Researchers measured DyI3 and found that its melting point is 1243 K.
Researchers measured BaAl12O19 (hexagonal, approximate) and found that its melting point is 2135 K.
When SrTl2P4O12 (congruent) is measured, the melting point is 816 K.
When NaSb is measured, the melting point is 738 K.
When CrBr3(H2O)6 is measured, the melting point is 352.15 K.
When H2 (solid, hydrogen deuteride, HD) is measured, the melting point is 16.6 K.
When MnSiO3 (triclinic, incongruent) is measured, the melting point is 1570 K.
Researchers measured B2H6 and found that its melting point is 108.4 K.
Researchers measured ZrAl2 and found that its melting point is 1922 K.
Researchers measured GaSb (zincblende) and found that its melting point is 983 K.
When Cu (fcc) is measured, the melting point is 1361 K.
When N2 (hexagonal) is measured, the melting point is 63.2 K.